Experimental results

Si ((111) face, n-type Si, contact formed by sintering NiSi with Al overlayer, with NiAl3) | experimental | Schottky barrier for electrons 0.76 eV
ZnO (film, effective barrier, ideality factor 1.46, laterally inhomogeneous contact, with Pd, 298 K) | experimental | Schottky barrier for electrons 0.76 eV
Si ((111) face, clean cleaved surface, with Pb) | experimental | Schottky barrier for electrons 0.72 eV
Si (n-type, polycrystalline contact, (111) and (100) faces, with Sn, 100 to 200 K) | experimental | Schottky barrier for electrons 0.58 eV